Reported measurements

- GaAs: band gap (measured) 1.44 eV
- SnS2 (film, plasma-deposited on conducting oxide): band gap (measured) 2.17 eV
- GaAs (direct, absorption edge): band gap (measured) 1.4 eV
- Ti2O3 (semiconducting low-temperature phase): band gap (measured) 0.06 eV
- PtSb2 (Pa-3, pyrite, indirect, optical absorption): band gap (measured) 0.1 eV
- CsGaSnS4 (α, orthorhombic): band gap (measured) 3.02 eV
- GaAs (direct, extrapolated to 0 K, 0 K): band gap (measured) 1.52 eV
- In2O3: band gap (measured) 2.6 eV
- GaSe (0 K): band gap (measured) 2.13 eV
- CrSBr (electronic gap, n-type, scanning tunneling spectroscopy): band gap (measured) 1.5 eV
- Fe2O3 (R-3c, α (haematite), mostly optical): band gap (measured) 1.9 eV
- ZnSe (F-43m, zincblende, direct): band gap (measured) 2.82 eV
- FeP2 (Pnnm, marcasite/loellingite type, thermal gap, from slope Eg/2kT, resistivity vs temperature, 400 to 550 K): band gap (measured) 0.37 eV
- GaN (hexagonal, direct): band gap (measured) 3.39 eV
- K4Nb6O17 (layered photocatalyst loaded with small amounts of NiO): band gap (measured) 3.3 eV
- Ga0.29In0.71As (polycrystal, direct, n-type, extrapolated to 0 K, optical absorption, 0 K): band gap (measured) 0.6 eV
- Si (amorphous, pseudo-direct): band gap (measured) 1.8 eV
- V2O5: band gap (measured) 2.35 eV
- MgSrSnSe4 (orthorhombic): band gap (measured) 1.8 eV
- AgInSe2: band gap (measured) 1.18 eV
- CdS: band gap (measured) 2.3 eV
- InP (F-43m, zincblende, approximate value): band gap (measured) 1.27 eV
- GaN (film, strained Mg-doped layer; free exciton energy plus exciton binding energy, reflectance, 1.7 K): band gap (measured) 3.49 eV
- ZnSe (approximate): band gap (measured) 2.7 eV